{"formula": "Ni2SiO4 (Pnma, olivine type, T-O(1) bond, shortest in tetrahedron, for Si-O)", "source": "lab-measured", "bond length [Å]": 1.62}
{"formula": "Ba(N3)2 (second azide ion, one bond, for N-N)", "source": "lab-measured", "bond length [Å]": 1.157}
{"formula": "Cu(NO3)2 (shorter of the listed distances for this pair, for N-O)", "source": "lab-measured", "bond length [Å]": 1.15}
{"formula": "NaAlSi3O8 (low albite, mean over T2m tetrahedron, Ramona, for Si-O)", "source": "lab-measured", "bond length [Å]": 1.612}
{"formula": "Np (γ, bcc, for Np-Np, 873 K)", "source": "lab-measured", "bond length [Å]": 3.05}
{"formula": "PuC (Fm-3m, NaCl type, for Pu-C)", "source": "lab-measured", "bond length [Å]": 2.48}
{"formula": "VF4 (shortest (terminal) of three M-X distances in the MX6 octahedron, for V-F)", "source": "lab-measured", "bond length [Å]": 1.696}
{"formula": "(NH4)6Mo7O24(H2O)4 (mean, Mo to terminal O, for Mo-O)", "source": "lab-measured", "bond length [Å]": 1.724}
{"formula": "ZnS (P63mc, wurtzite, for Zn-S)", "source": "lab-measured", "bond length [Å]": 2.33}
{"formula": "ZnCO3 (R-3c, smithsonite, for Zn-O)", "source": "lab-measured", "bond length [Å]": 2.1167}
{"formula": "CsCaF3 (perovskite, for Ca-F)", "source": "lab-measured", "bond length [Å]": 2.26}
{"formula": "Ca(Ca0.67Mn0.33)(SiO3OH)(OH) (poldervaartite, average over silicate tetrahedra, for Si-O)", "source": "lab-measured", "bond length [Å]": 1.636}
{"formula": "Fe0.85Cu0.15NbO4 (P2/c, polycrystal, monoclinic, nominal composition, for Nb-O, 298 K)", "source": "lab-measured", "bond length [Å]": 1.84}
{"formula": "HfSiO4 (I41/amd, hafnon, zircon type, for Si-O)", "source": "lab-measured", "bond length [Å]": 1.62}
{"formula": "S (for S-S)", "source": "lab-measured", "bond length [Å]": 2.06}
{"formula": "Ni50Nb50 (amorphous, for Ni-Nb)", "source": "lab-measured", "bond length [Å]": 2.64}
{"formula": "Ba3Al3P5 (R-3c, Al2-P1 bond, for Al-P)", "source": "lab-measured", "bond length [Å]": 2.446}
{"formula": "LiGaO2 (average of four bonds in experimental structure, for Li-O)", "source": "lab-measured", "bond length [Å]": 1.976}
{"formula": "Ca5(PO4)3OH (P63/m, hydroxyapatite, mean of nine, Ca1 site, for Ca-O)", "source": "lab-measured", "bond length [Å]": 2.555}
{"formula": "Sb2Tl7 (Im-3m, shortest Sb-Tl distance, for Sb-Tl)", "source": "lab-measured", "bond length [Å]": 3.26}
{"formula": "CuAl2 (I4/mcm, CuAl2 type (C16), for Cu-Cu)", "source": "lab-measured", "bond length [Å]": 2.44}
{"formula": "AgCd (CsCl type, for Ag-Cd)", "source": "lab-measured", "bond length [Å]": 2.89}
{"formula": "NbO2 (I41/a, low-temperature tetragonal (distorted rutile), Nb(1)-O(4), for Nb-O)", "source": "lab-measured", "bond length [Å]": 2.04}
{"formula": "Si2ON2 (orthorhombic, approximate, for Si-O)", "source": "lab-measured", "bond length [Å]": 1.65}